Measurements on Zr (β, 0-41 at.% H, independent of concentration, for H, 1033 to 1283 K) yield an activation energy of diffusion of 35 kJ/mol.
By experiment, one obtains for Be (for Be, in the basal plane, 836 to 1321 K) an activation energy of diffusion of 157 kJ/mol.
By experiment, one obtains for Ta (polycrystal, for Fe, 1203 to 1513 K) an activation energy of diffusion of 299 kJ/mol.
By experiment, one obtains for Re (P63/mmc, hcp, for C) an activation energy of diffusion of 222 kJ/mol.